Q: What band gap has been measured for AgCl?
A: 3.33 eV.

Task: give the experimental result for GaAs0.9Sb0.1 (film, direct, E0 transition, spectroscopic ellipsometry).
Answer: band gap 1.24 eV

Q: What band gap has been measured for Bi2NdNbO7?
A: 2.25 eV.

Q: What band gap has been measured for ZnO (direct, bulk, approximate)?
A: 3.37 eV.

Q: What band gap has been measured for ZnSb (p-type)?
A: 0.6 eV.

Task: give the experimental result for TlBr (Pm-3m, CsCl type).
Answer: band gap 2.7 eV

Task: give the experimental result for Sb2S3 (direct, 300 K).
Answer: band gap 1.63 eV

Task: give the experimental result for GaAs (absorption edge, 77 K).
Answer: band gap 1.51 eV